Values from experiment

In the laboratory, TiO2 (298 K) shows a formation enthalpy of -945 kJ/mol.